| formula | activation energy of diffusion [eV], measured |
|---|---|
| Ca0.93Na0.07Al1.93Si2.07O8 (plagioclase, in air, for Nd, along perpendicular to [010]) | 4.125 |
| Si0.8Ge0.2 (film, relaxed, for As, 1155 to 1393 K) | 3.83 |
| Fe (bcc, dilute limit, for H) | 0.04 |
| Ge (interstitial solute, for Cu) | 0.33 |
| CaO (intrinsic, for Ca) | 2.78 |
| Ni53Sb47 (P63/mmc, B8_2, for Ni, in the basal plane) | 1.69 |
| GaSb (component II of two, for Fe, 773 to 923 K) | 2.3 |
| Ag (for Pb, 973 to 1098 K) | 1.65 |